Experimental results

| formula | superconducting temperature [K], experimental |
|---|---|
| Bi2Pb0.3Sr2Ca2Cu2Co1O10.1592 (ceramic, Bi-2223, nominal composition, sample also contains Bi-2212) | 108 |
| Sr4V2O6Fe2As2 (42622 type) | 37 |
| NbN (Fm-3m, film, B1, specimen 55, transition 17.25-15.75 K) | 17 |
| Sn90Cu10 (amorphous, film) | 6.8 |
| In (tetragonal, zero magnetic field) | 3.4 |
| Hg (solid) | 4.2 |
| Nb3Te4 (P63/m, Nb3Te4 type) | 1.8 |
| Bi2Sr2CuO6 | 9 |
| YbBa2Cu3O7 (oxygen deficient (O7-x)) | 93 |
| CeIrIn5 (bulk transition from specific heat) | 0.38 |
| Ti0.975Fe0.025 (α^m (martensitic, hexagonal), quenched, transition centre, width 0.6 K, partial superconducting fraction) | 3.5 |
| V0.75Ti0.25 (Im-3m, bcc) | 7.2 |